[lab-measured] Ta42Ni36Co22 (amorphous): density = 12.98 g/cm³
[lab-measured] Al2(SO4)(OH)4(H2O)7 (P21/c, aluminite, calculated from X-ray cell): density = 1.794 g/cm³